Values from experiment

composition, source, vacancy migration energy [eV]
"SrF2 (Fm-3m, fluorite, for F)", experimental, 0.59
"Cu (approximate, from loop growth under electron irradiation in thin foils)", experimental, 0.7
"Ni (Fm-3m, fcc)", experimental, 1.27
"NaF (anion vacancy, for F)", experimental, 1.54
"NaCl (doped crystals, extrinsic range, for Na)", experimental, 0.8
"W (Im-3m, bcc)", experimental, 1.93
"KBr (doped material, for K)", experimental, 0.667
KI (for K), experimental, 0.72
"PbF2 (cubic, migration enthalpy, for F, 300 K)", experimental, 0.26
"PbF2 (Fm-3m, fluorite, for F)", experimental, 0.25
"LiF (free vacancy, for Li)", experimental, 0.75
"Pt (Fm-3m, fcc)", experimental, 1.4